Reported measurements

| compound | standard entropy [J/(mol K)], measured |
|---|---|
| C (Fd-3m, diamond, 298 K) | 2.377 |
| TiO2 (P42/mnm, rutile, 298 K) | 50.23 |
| CdS (hexagonal, 298 K) | 71.1 |
| Na2B4O7(H2O)10 (borax) | 585.8 |
| GeO2 (298 K) | 39.7 |
| MgSeO4(H2O)6 (derived from Gibbs energy and enthalpy of formation, 298.15 K) | 351.1 |
| PdO (298 K) | 33.5 |
| FeTiO3 (R-3, ilmenite, internally consistent dataset, optimised value, 298 K) | 108.63 |
| LiF (298 K) | 35.7 |
| Ag9TlTe5 (298 K) | 809.5 |
| Ca4Al2(OH)14(H2O)6 (AFm, 298 K) | 831.5 |
| Ni (fcc, 298 K) | 29.87 |